Laboratory data

formula & method & electron mobility [cm²/(V s)] \\
\hline
CdS (P63mc, wurtzite) & experiment & 330 \\
Cd2GeO4 (crystalline, approximate value, Hall) & experiment & 15 \\
ZnO (film, 4.2e+20 carriers per cm³, Al-doped, dc sputtered at room temperature, Hall) & experiment & 19.5 \\
Ge (Fd-3m, diamond, pure, 300 K) & experiment & 3900 \\
SnS2 (film, 1e+13 carriers per cm³, hexagonal) & experiment & 15 \\
C (Fd-3m, diamond, typical moderately doped material, 300 K) & experiment & 2000 \\
Ga2O3 (C2/m, film, β, Si-doped, MOCVD homoepitaxial (010) film, Hall, 298 K) & experiment & 184 \\
GaN (1e+18 carriers per cm³, n-type, Hall, 298 K) & experiment & 441 \\